Reported measurements

- Rb2KRhF6 (Fm-3m, powder, elpasolite): density (measured) 4.01 g/cm³
- PbCl2 (prefused, 273 K): density (measured) 5.899 g/cm³
- MnCl2 (R-3m, scacchite, X-ray density from cell): density (measured) 3.04 g/cm³
- CaCO3 (R-3c, calcite, relative density of mineral): density (measured) 2.71 g/cm³
- P4S5 (α): density (measured) 2.17 g/cm³
- Ca6Ba(SiO4)2(SO4)2O (gazeevite, calculated from X-ray cell): density (measured) 3.39 g/cm³
- HgS (cinnabar, approximate specific gravity): density (measured) 8.1 g/cm³
- K2CrO4 (Pnma, orthorhombic): density (measured) 2.74 g/cm³